## Er2Zr2O7 (Fm-3m, ceramic, fluorite, corrected for 2-5% porosity, 673 K)
Measured results
thermal conductivity: 1.27 W/(m K)